| compound | formation enthalpy [kcal/mol], lab-measured |
|---|---|
| LiBrO3 (298 K) | -82.93 |
| Cu0.65Al0.35 (γ-brass type, 298 K) | -5.5 |
| N2H4H2SO4 (298 K) | -232.2 |
| Y(OH)3 (298 K) | -337.6 |
| NiSi (listed as formation energy, 298 K) | -20.5 |
| Ca2SiO4 (γ, bredigite) | -554 |
| ReSi2 (298 K) | -16.6 |
| PI3 (hexagonal, 298 K) | -10.9 |
| Pr(BrO3)3(H2O)9 (298 K) | -858.5 |
| Cu2O (298 K) | -42.3 |
| SiO2 (α-quartz, 298 K) | -217.75 |
| NaN3 | 5.186 |
| Be2O(OH)2 (precipitated) | -366.2 |
| RbCl (from solid metal and gaseous halogen) | -105.1 |
| CaBr2 | -161.3 |
| PbO (red, tetragonal, 298 K) | -52.4 |
| K2PtCl6 | -299.6 |
| Li2O | -143.32 |
| TlF (α, 298 K) | -77.8 |
| HgBr2 (298 K) | -40.7 |
| CaHPO4 (298 K) | -435 |
| Cr2O3 (298 K) | -269 |
| CrF3 (298 K) | -266 |
| Li2SO4 (β) | -343.1 |
| ZnI2 (298 K) | -49.72 |
| BaSiO3 (298 K) | -388.7 |
| CdTiO3 (α, 298 K) | -294.42 |
| CaMgSiO4 (monticellite, 298 K) | -540.6 |
| UAl2 (298 K) | -22.2 |
| AlI3 | -70.3 |
| BeAl6O10 (298 K) | -1342.6 |
| HgCl2 (298 K) | -53.3 |